Reported measurements

composition & method & defect level above the valence band [eV] \\
\hline
GaAs (acceptor, for Sc) & experiment & 0.57 \\
GaP (donor, V4+/V3+, p-type, for V) & experiment & 0.2 \\
GaN (P63mc, wurtzite, acceptor, Ga site, for Li) & experiment & 0.75 \\
SiC (R3m, 15R, acceptor, one of inequivalent lattice sites, for Ga) & experiment & 0.311 \\
Ge (for Au) & experiment & 0.15 \\
Si (second donor level (+/++), negative-U, for vacancy) & experiment & 0.13 \\
Cu2O (acceptor, for Cu vacancy) & experiment & 0.3 \\
Si (acceptor, for Zn) & experiment & 0.57 \\
GaAs (Cr2+, for Cr, 10 K) & experiment & 0.75 \\
Si (double donor (+/++), DLTS activation energy, for Ti) & experiment & 0.29 \\
GaAs (acceptor, As site, for Sn) & experiment & 0.18 \\
GaAs (for As vacancy-O complex, 5 K) & experiment & 0.7 \\
SiC (P63mc, 6H, acceptor, one of inequivalent lattice sites, for Al) & experiment & 0.239 \\
GaAs (acceptor, substitutional on Ga site, for Ni) & experiment & 0.45 \\
Si (donor-like, for Cu pair (1014 meV Cu photoluminescence centre)) & experiment & 0.1 \\
C (Fd-3m, film, diamond, acceptor, 1-2e17 cm-3 B, for B) & experiment & 0.37 \\
Si (hole trap, Cu-doped Si, for Cu4 complex (formerly called Cu pair)) & experiment & 0.1 \\
SiC (4H, deep boron (D centre), possibly complex with carbon vacancy, for B) & experiment & 0.56 \\
Si (irradiated, for vacancy) & experiment & 0.13 \\
GaAs (acceptor, for Fe) & experiment & 0.53 \\
GaN (P63mc, wurtzite, deep acceptor, N site, for C) & experiment & 0.89 \\
Si (donor, +/0, enthalpy, for divacancy, 104 to 146 K) & experiment & 0.194 \\
InP (F-43m, acceptor, for Zn) & experiment & 0.046 \\
Si (dominant level in p-type, for Au) & experiment & 0.35 \\